Task: give the experimental result for H2O (ice, optical).
Answer: refractive index 1.31

Task: give the experimental result for Be2BO3(OH) (at 589 nm, hambergite, single tabulated index).
Answer: refractive index 1.591

Task: give the experimental result for SiO2 (at 589 nm, cristobalite, along c).
Answer: refractive index 1.484

Q: What refractive index has been measured for Ca(UO2)2(AsO4)2 (at 589 nm, heated at 1000 degrees, along c)?
A: 1.765.

Q: What refractive index has been measured for CaS2O6(H2O)4 (at 486 nm, in the basal plane)?
A: 1.5573.

Task: give the experimental result for Na2CO3 (at 589 nm, anisotropic crystal).
Answer: refractive index 1.535

Task: give the experimental result for Al2O3 (R-3c, at 589 nm, corundum, natural mineral).
Answer: refractive index 1.77

Q: What refractive index has been measured for ZnS (at 3000 nm, Cleartran grade, 298 K)?
A: 2.254.

Task: give the experimental result for K3Li2Nb5O15 (at 633 nm, 4mm, in the basal plane).
Answer: refractive index 2.277

Q: What refractive index has been measured for K2Cr2O7 (at 589 nm, TR)?
A: 1.738.

Q: What refractive index has been measured for Sn (red light)?
A: 1.66.

Q: What refractive index has been measured for CaMgSi2O6 (at 589 nm, diopside, greatest principal value)?
A: 1.6961.